Measurements on Ga0.28In0.72As0.61P0.39 (film, undoped, Hall, 77 K) yield an electron mobility of 20000 cm²/(V s).
Measurements on ErP (Fm-3m, film, 1.4e+20 carriers per cm³, NaCl type, semimetal, 11 nm epitaxial layer, larger component of anisotropic X-electron mobility, Hall, 300 K) yield an electron mobility of 390 cm²/(V s).